Measured properties

U3Sb4 (body-centred cubic) | measured | unit cell a = 9.113 Å
AgHgSI (high-temperature modification, orthorhombic) | measured | unit cell a = 7.723 Å
Na3Sr(PO4)(CO3) (crawfordite, natural sample, about 0.81 Sr per formula) | measured | unit cell a = 9.187 Å, b = 6.707 Å, c = 5.279 Å
YbCr2Se4 (P6, hexagonal) | measured | unit cell a = 22.4 Å, c = 3.5 Å
CaCeFe2AlSi3O12(OH) (ferriallanite-(Ce), natural mineral, mixed rare earths) | measured | unit cell a = 8.962 Å, b = 5.836 Å, c = 10.182 Å
TiN (cubic) | measured | unit cell a = 4.235 Å
InBi (tetragonal) | measured | unit cell a = 5.015 Å, c = 4.781 Å
BaAmO3 (powder, CaTiO3 type, cubic) | measured | unit cell a = 4.365 Å
CuSmS2 (monoclinic, unique axis b) | measured | unit cell a = 6.496 Å, b = 7.133 Å, c = 6.799 Å
NaN3 (α, monoclinic, 292 K) | measured | unit cell a = 6.21 Å, b = 3.66 Å, c = 5.32 Å
BaC2 (I4/mmm, CaC2 type) | measured | unit cell a = 4.41 Å, c = 7.07 Å
(NH4)3MoO3F3 | measured | unit cell a = 9.1 Å